Experimental results

compound & method & refractive index \\
\hline
Mg5(CO3)4(OH)2(H2O)4 (at 589 nm, hydromagnesite, least principal value) & experiment & 1.523 \\
Si (infrared ATR crystal) & experiment & 3.45 \\
LiTaO3 (at 550 nm, in the basal plane, 300 K) & experiment & 2.175 \\
AlF3 (film, at 700 nm) & experiment & 1.383 \\
C (at 10600 nm, diamond) & experiment & 2.381 \\
PbTiO3 (at 1152 nm, along c, 298 K) & experiment & 2.5623 \\
NaAl(SiO3)2 (C2/c, at 589 nm, jadeite, least principal value) & experiment & 1.654 \\
CaB6O10(H2O)5 (at 589 nm, gowerite) & experiment & 1.501 \\
PbFe3H(AsO4)2(OH)6 (at 589 nm, in the basal plane) & experiment & 1.975 \\
Ba6Ti2Nb8O30 (at 643.8 nm, in the basal plane, 298 K) & experiment & 2.314 \\
FeTeO3(OH)(H2O) (at 589 nm, sonoraite, biaxial crystal) & experiment & 2.023 \\
H2O (ice, visible range) & experiment & 1.31 \\
CaZnSiO3(OH)2 (at 589 nm, clinohedrite, greatest principal value) & experiment & 1.669 \\
PbCO3 (Pnma, at 589 nm, cerussite, mean over optical directions) & experiment & 1.99 \\
Cu(UO2)2(AsO4)2(H2O)8 (P4/nmm, at 589 nm, metazeunerite, natural, Schneeberg; water content may vary, in the basal plane) & experiment & 1.643 \\
(NPF2)3 (at 589 nm, along c axis, least principal value) & experiment & 1.388 \\
SiC (at 589 nm, in the basal plane, 298 K) & experiment & 2.654 \\
Mg(UO2)2(P0.818As0.182O4)2(H2O)10 (at 589 nm, saléeite, natural mineral, As:P = 1:4.5, along c) & experiment & 1.559 \\
Ca5B12O23(H2O)9 (at 589 nm, priceite, least principal value) & experiment & 1.572 \\
Ba2NaNb5O15 (at 457.9 nm, along c) & experiment & 2.2931 \\
ZnS (at 9000 nm) & experiment & 2.2107 \\
Y3Sc2Ga3O12 (Ia-3d, at 1060 nm, garnet) & experiment & 1.93 \\
Li2CO3 (at 589 nm, monoclinic, least principal value) & experiment & 1.43 \\
CaAl2(Al2Si2O10)(OH)2 (at 589 nm, margarite, single value) & experiment & 1.65 \\